Q: What melting point has been measured for Bi3B5O12?
A: 722 °C.

Task: give the experimental result for NaSn13Pb5SbTe20 (polycrystal, cubic).
Answer: melting point 838 °C

Q: What melting point has been measured for LiPr(SO4)2 (incongruent, approximate, from hydrated sulfates)?
A: 685 °C.

Q: What melting point has been measured for Hg4K (congruent melting not certain)?
A: 182 °C.

Q: What melting point has been measured for NpO2 (cubic)?
A: 2800 °C.

Task: give the experimental result for Ba(OH)2(H2O)8 (melts in its own crystal water).
Answer: melting point 78 °C

Task: give the experimental result for Mo3Si (Pm-3n, cubic, incongruent).
Answer: melting point 2050 °C

Q: What melting point has been measured for MnZn9?
A: 560 °C.

Task: give the experimental result for PbBi2Te4 (incongruent).
Answer: melting point 585 °C

Q: What melting point has been measured for LaF3 (P63/mcm)?
A: 1490 °C.

Task: give the experimental result for FeSi4P4 (approximate).
Answer: melting point 1210 °C

Q: What melting point has been measured for BaB6?
A: 2230 °C.

Q: What melting point has been measured for Nb5Ge3 (I4/mcm, W5Si3 type, congruent)?
A: 2150 °C.

Task: give the experimental result for K0.9Ba0.1Ga1.1Ge2.9O8 (C2/m, powder, C2/m feldspar).
Answer: melting point 1060 °C

Q: What melting point has been measured for NaAlI4?
A: 220 °C.

Q: What melting point has been measured for CsNO3?
A: 407 °C.

Q: What melting point has been measured for Ni0.555Al0.445 (Pm-3m, B2)?
A: 1620 °C.

Q: What melting point has been measured for MgTiO3 (geikielite)?
A: 1630 °C.

Q: What melting point has been measured for Bi2Te3 (tellurobismuthite)?
A: 585 °C.

Q: What melting point has been measured for As4S4?
A: 320 °C.

Task: give the experimental result for NaAl2PO6 (congruent).
Answer: melting point 882 °C

Task: give the experimental result for TiCu.
Answer: melting point 982 °C

Task: give the experimental result for YbGa2Te4 (incongruent).
Answer: melting point 840 °C

Q: What melting point has been measured for KCu4I4CN (approximate)?
A: 450 °C.